Laboratory data

H2O (at 1e+06 nm, ice, 253 K) | lab-measured | refractive index 1.7814
NH4Br (at 589 nm, low temperature form, stable below 109 C) | lab-measured | refractive index 1.71
SrSO4 (at 687 nm, celestine, least principal value, 291 K) | lab-measured | refractive index 1.618
MgF2 (P42/mnm, at 589 nm, sellaite, least principal value) | lab-measured | refractive index 1.378
SiO2 (P42/mnm, at 589 nm, stishovite, synthetic, in the basal plane) | lab-measured | refractive index 1.8
Bi2O3 (film, at 9000 nm) | lab-measured | refractive index 2.2
YF3 (film, infrared) | lab-measured | refractive index 1.37
Zn5(CO3)2(OH)6 (at 589 nm, hydrozincite, anisotropic crystal) | lab-measured | refractive index 1.74
MgSiO3 (at 589 nm, clinoenstatite, synthetic, middle principal value) | lab-measured | refractive index 1.653
Na3CaPSiO7 (at 589 nm, clinophosinaite, single value for biaxial crystal) | lab-measured | refractive index 1.561
CaAl2Si2O8 (at 589 nm, anorthite, greatest principal value) | lab-measured | refractive index 1.586
CsI (at 53000 nm) | lab-measured | refractive index 1.62
Fe2(TeO3)2SO4(H2O)3 (at 589 nm, poughite, least principal value) | lab-measured | refractive index 1.72
SrCO3 (at 589 nm, strontianite, middle principal value) | lab-measured | refractive index 1.66
Al2OSiO4 (at 589 nm, α, middle principal value) | lab-measured | refractive index 1.664
RbH2PO4 (at 300 nm, along c) | lab-measured | refractive index 1.5106
Mn3Al2(SiO4)3 (Ia-3d, at 589 nm, garnet, ideal end-member composition) | lab-measured | refractive index 1.8
Cs2SO4 (at 656 nm, least principal value) | lab-measured | refractive index 1.5573
K2ZrSi3O9(H2O) (P212121, at 589 nm, umbite, greatest principal value) | lab-measured | refractive index 1.619
BaTiO3 (at 546 nm, tetragonal, in the basal plane) | lab-measured | refractive index 2.436
Na7Al(CO3)2(HCO3)2F4 (at 589 nm, barentsite, least principal value) | lab-measured | refractive index 1.358
CaCO3 (Pnma, at 589 nm, aragonite, middle principal value) | lab-measured | refractive index 1.68
Y2SiO5 (monoclinic, greatest principal value) | lab-measured | refractive index 1.793
Sr3Si2O7(H2O)3 (at 589 nm, middle principal value) | lab-measured | refractive index 1.602